Q: What refractive index has been measured for Si (Fd-3m, at 600 nm, diamond, 300 K)?
A: 3.9.

Task: give the experimental result for CaTiSiO5 (at 589 nm, titanite).
Answer: refractive index 1.8

Task: give the experimental result for CoSO4(H2O) (at 589 nm, least principal value).
Answer: refractive index 1.6

Task: give the experimental result for CaAl2Si2O8 (P6/mmm, at 589 nm, dmisteinbergite, along c).
Answer: refractive index 1.6

Task: give the experimental result for MnSiO3 (at 589 nm, rhodonite, natural mineral, Pajsberg, may contain Ca, greatest principal value).
Answer: refractive index 1.7

Q: What refractive index has been measured for K2La(NO3)5(H2O)2 (at 1050 nm, greatest principal value)?
A: 1.5.

Q: What refractive index has been measured for FeSiO3 (at 589 nm, orthoferrosilite, greatest principal value)?
A: 1.8.

Q: What refractive index has been measured for Bi12TiO20 (at 633 nm)?
A: 2.6.

Task: give the experimental result for Ca10(PO4)6CO3(H2O) (at 589 nm, along c).
Answer: refractive index 1.6

Task: give the experimental result for GaAs.
Answer: refractive index 3.4

Q: What refractive index has been measured for SiC (at 632.8 nm, hexagonal, along c, 298 K)?
A: 2.7.

Task: give the experimental result for Ca2Al2O5(H2O)6 (at 589 nm, hexagonal, in the basal plane).
Answer: refractive index 1.5